GaCl3 (298.15 K) by measurement -> standard entropy 34 cal/(mol K)
Bi (298.15 K) by measurement -> standard entropy 13.5 cal/(mol K)